Experimental results

- NaClO3 (II, to phase IV, 443 K): transition pressure (measured) 2.4164 GPa
- PbVO3 (P4mm, tetragonal perovskite, to cubic perovskite, hydrostatic, 298 K): transition pressure (measured) 2 GPa
- YbSe (Fm-3m, NaCl type, isostructural transition with valence change II to III): transition pressure (measured) 15 GPa
- ZnTe (F-43m, powder, zinc blende, to high pressure phase I, hexagonal cell): transition pressure (measured) 9.6 GPa
- Ba (host-guest structure similar to Sr-V, to hcp): transition pressure (measured) 48 GPa
- FeCO3 (siderite, high-spin to low-spin transition, structure type unchanged): transition pressure (measured) 50 GPa
- ZnCu3(OH)6Cl2 (herbertsmithite, rhombohedral, to monoclinic, approximate, hydrostatic pressure): transition pressure (measured) 8 GPa
- P (black phosphorus, orthorhombic, to rhombohedral, approximate, 298 K): transition pressure (measured) 5.5 GPa
- ZnTe (ZnTe-II, to second high-pressure phase (metallic), increasing pressure, 300 K): transition pressure (measured) 12 GPa
- FeOCl (to incommensurate structure, approximate): transition pressure (measured) 15 GPa
- Rb (to Rb-VIII, 300 K): transition pressure (measured) 220 GPa
- C60 (fcc, to simple cubic (sc), approximate, 298 K): transition pressure (measured) 0.25 GPa
- ZrSiSe (P4/nmm, tetragonal P4/nmm, isostructural transition, c/a anomaly without volume discontinuity, 298 K): transition pressure (measured) 5.5 GPa
- Sr3Ir2O7 (approximate, apparent second-order structural change): transition pressure (measured) 13 GPa
- Bi (III, to phase V, 298 K): transition pressure (measured) 7.68 GPa
- AgI (approximate, low-pressure phase to high-pressure phase): transition pressure (measured) 0.3 GPa
- KNO2 (270.2 K): transition pressure (measured) 0.49 GPa
- Zr(WO4)2 (cubic, to orthorhombic): transition pressure (measured) 0.3 GPa
- HgIn2Te4 (to metallic phase, on increasing pressure): transition pressure (measured) 4.8 GPa
- KN3: transition pressure (measured) 19 GPa
- Al2W3O12 (Pbcn, orthorhombic, to monoclinic, approximate): transition pressure (measured) 0.28 GPa
- PbHfO3 (orthorhombic perovskite, to tetragonal phase II, approximate): transition pressure (measured) 8 GPa
- HgBr2 (between modifications II and III, 323 K): transition pressure (measured) 2.2555 GPa
- NaCl (Fm-3m, B1, to B2, 1600 K): transition pressure (measured) 22 GPa